Experiments find that FeS2 (pyrite, green light) has a reflectance of 54 %.